Values from experiment

Measurements on TiO2 (P42/mnm, rutile, along c, 300 K) yield a thermal conductivity of 13 W/(m K). Measurements on B (273 K) yield a thermal conductivity of 32 W/(m K). Measurements on Cu (0.1% impurities, 473 K) yield a thermal conductivity of 372 W/(m K). Measurements on Y (298 K) yield a thermal conductivity of 16 W/(m K).